CaFe2(PO4)2(OH) (melonjosephite) by measurement -> density 3.6 g/cm³
TlI (yellow) by measurement -> density 7.1 g/cm³
Mg0.9Fe0.1SiO3 (bronzite) by measurement -> density 3.3 g/cm³
Na2SO4 by measurement -> density 2.7 g/cm³
NaBa4Ge3S10Cl (hexagonal, from X-ray cell) by measurement -> density 3.8 g/cm³
CaHPO4(H2O)2 (specific gravity 60/60 F, 289 K) by measurement -> density 2.3 g/cm³
Cu0.739Zn0.210Al0.051 (polycrystal, α, extruded bar, composition converted from weight percent, Zn as balance) by measurement -> density 8.3 g/cm³
U0.8Pu0.2O2 (theoretical density) by measurement -> density 11 g/cm³
Li35In45Ba39N9 (tetragonal, calculated from X-ray cell) by measurement -> density 5 g/cm³
KI (Tl-activated) by measurement -> density 3.1 g/cm³
NaAlSi2O6(H2O) (analcite, natural, slightly K-bearing) by measurement -> density 2.3 g/cm³
Dy2(SO4)3(H2O)8 (Cc) by measurement -> density 3.1 g/cm³